Measured properties

RbF | lab-measured | electronic permittivity 2
ZnO (P63mc, wurtzite) | lab-measured | electronic permittivity 3.7
Al2O3 (R-3c, α, in the basal plane) | lab-measured | electronic permittivity 3.1
ZnO (P63mc, wurtzite, bulk, in the basal plane) | lab-measured | electronic permittivity 3.6